## HoMnO3 (hexagonal, approximate, Mn3+ ordering)
Lab-measured results
Néel temperature: 76 K

## Ho (to helical order)
Lab-measured results
Néel temperature: 132 K

## TbRu2Ge2
Lab-measured results
Néel temperature: 30 K

## Nd (dhcp, cubic sites order, below the first ordering of hexagonal sites)
Lab-measured results
Néel temperature: 7.5 K

## FeF2
Lab-measured results
Néel temperature: 78.377 K

## GdCrO3 (Pnma, Cr sublattice)
Lab-measured results
Néel temperature: 170 K

## MnSb2O6 (powder, metastable phase, sample contains small amount of impurity phase)
Lab-measured results
Néel temperature: 8 K

## NdMn12
Lab-measured results
Néel temperature: 135 K